By experiment, one obtains for Cr2BeO4 (Pnma) a Néel temperature of 28 K.
Measurements on V2O3 (approximate, first-order metal to antiferromagnetic insulator transition, on cooling) yield a Néel temperature of 160 K.
By experiment, one obtains for NiS (P63/mmc, NiAs type (B8_1), quenched metastable phase, first-order transition on cooling) a Néel temperature of 260 K.
Measurements on Ba2Cu3O4Cl2 (second Cu sublattice, at centres of Cu squares) yield a Néel temperature of 31 K.
By experiment, one obtains for MnSi (P213, film, B20, epitaxial thin film, helimagnetic ordering temperature) a Néel temperature of 45 K.
Measurements on CePdGa (Pnma, TiNiSi type) yield a Néel temperature of 1.7 K.
By experiment, one obtains for CrAs (Pnma, MnP type, double-helical magnetic structure) a Néel temperature of 250 K.
Measurements on Cr7S8 yield a Néel temperature of 136 K.
By experiment, one obtains for Ce3Pd20Si6 (Fm-3m, Cr23C6 type, presumably antiferromagnetic, sample dependent) a Néel temperature of 0.17 K.
Measurements on Ba2DyRuO6 (double perovskite) yield a Néel temperature of 47 K.
Measurements on GdB2C2 yield a Néel temperature of 48 K.
By experiment, one obtains for LuCrO3 a Néel temperature of 112 K.
Measurements on Dy (P63/mmc, hcp) yield a Néel temperature of 180 K.
By experiment, one obtains for YMnO3 (hexagonal) a Néel temperature of 72 K.
Measurements on LuFeO3 (orthorhombic distorted perovskite, canted antiferromagnet, printed as Curie temperature) yield a Néel temperature of 622 K.
By experiment, one obtains for GdBa2Cu3O7 (Gd sublattice ordering, for Gd) a Néel temperature of 2.2 K.
By experiment, one obtains for CrS (monoclinic) a Néel temperature of 450 K.
By experiment, one obtains for V6O11 a Néel temperature of 23 K.
Measurements on BaFeF5 (weak ferromagnetic component) yield a Néel temperature of 35 K.
Measurements on GdBrH yield a Néel temperature of 53 K.
Measurements on Fe7Si8O22(OH)2 (grunerite) yield a Néel temperature of 47 K.
By experiment, one obtains for PrTiO3 a Néel temperature of 96 K.
By experiment, one obtains for Er2Ti2O7 (pyrochlore) a Néel temperature of 1.2 K.
By experiment, one obtains for TlCrTe2 (powder) a Néel temperature of 140 K.
By experiment, one obtains for K2NiF4 a Néel temperature of 99 K.
By experiment, one obtains for TlMnCl3 a Néel temperature of 120 K.
Measurements on NdFe2Si2 yield a Néel temperature of 16 K.
By experiment, one obtains for MnInCrS4 a Néel temperature of 13 K.
By experiment, one obtains for CeIn3 (Pm-3m, AuCu3 type, approximate value) a Néel temperature of 10 K.
Measurements on YbMnO3 (hexagonal, Mn3+ ordering, approximate) yield a Néel temperature of 80 K.
By experiment, one obtains for Tb (P63/mmc, α, hcp, helical antiferromagnet to paramagnet) a Néel temperature of 229 K.
Measurements on TmS yield a Néel temperature of 5.2 K.